Laboratory data

As measured, Al4C4Si (hexagonal) is found to have a density of 3.03 g/cm³.
As measured, Cu2CdGeSe4 (β, orthorhombic) is found to have a density of 5.638 g/cm³.
Al2O3 (ceramic, sintered Lucalox, 99.9% pure, near full density) was studied experimentally, and its density equals 3.98 g/cm³.
As measured, Ca10(PO4)6(OH)2 (hydroxyapatite, 298 K) is found to have a density of 3.146 g/cm³.
Se (first of two listed values) was studied experimentally, and its density equals 4.79 g/cm³.
Y2O3 (Ia-3, doped with about 1 at.% Nd) was studied experimentally, and its density equals 5.06 g/cm³.
NH4B5O8(H2O)4 (298 K) was studied experimentally, and its density equals 1.58 g/cm³.
As measured, Mn7Al4(SO4)2(OH)22(H2O)8 (shigaite) is found to have a density of 2.35 g/cm³.
FeS2 (Pa-3, pyrite, from X-ray cell) was studied experimentally, and its density equals 5.01 g/cm³.
As measured, ZnPb(SCN)4 (orthorhombic, calculated from X-ray cell) is found to have a density of 2.95 g/cm³.
As measured, TbB6 is found to have a density of 5.36 g/cm³.
As measured, Hf (hcp) is found to have a density of 13.36 g/cm³.
Pd (Fm-3m, fcc, 293 K) was studied experimentally, and its density equals 11.96 g/cm³.
As2Se3 (amorphous, glass) was studied experimentally, and its density equals 4.69 g/cm³.
Ni (fcc, 298 K) was studied experimentally, and its density equals 8.8 g/cm³.
Al2O3 (fibre, given as relative density) was studied experimentally, and its density equals 3.97 g/cm³.